| compound | heat capacity [J/(mol K)], measured |
|---|---|
| Eu2O3 (monoclinic, 298 K) | 122.2 |
| Ru (293 K) | 23.9 |
| La (P63/mmc, α, 298 K) | 27.11 |
| Er (mean over 0-100 C, 273 to 373 K) | 27.8 |
| MgO | 38.78 |
| SrBr2(H2O)6 (298.15 K) | 343.2 |
| Fe (average specific heat of solid) | 25.1 |
| SiC (β) | 28.63 |
| ICl (298 K) | 55.23 |
| Ag3SbS3 (pyrargyrite, 323 K) | 172 |
| Co (Regnault 1840s value) | 26.37 |
| Au | 26.73 |
| NiSe2 (298 K) | 74.5 |
| Mg (mean over 0-100 C, 273 to 373 K) | 25.3 |
| W (293 K) | 24.74 |
| KCl (300 K) | 48.4 |
| Si3N4 (293 K) | 102.5 |
| U | 26 |
| Se (grey, 298 K) | 24.9 |
| BiCl3 (298 K) | 105 |
| Fe (mean over 0-100 C, 273 to 373 K) | 25.5 |
| TiO2 (P42/mnm, rutile, 289 to 320 K) | 52.5 |
| Be (hcp, 303 K) | 16.5 |
| Co2SiO4 (olivine, 298 K) | 134 |